Experimental results

formula	density (lab-measured) [g/cm³]
Xe (solid, solidified gas)	3.8
CuFe0.53Ge0.47S2 (tetragonal, experimental density)	4.2
Al2O3 (ceramic, 99.6% alumina)	3.9
PbTe (Fm-3m, altaite)	8.3